formula	heat capacity (measured) [J/(mol K)]
As (α, 298 K)	25